Measured properties

Q: What resistivity has been measured for YBa2Cu3O7 (in the basal plane, 100 K)?
A: 35 μΩ cm.

Task: give the experimental result for Pb (conductivity, 298 K).
Answer: resistivity 22.2 μΩ cm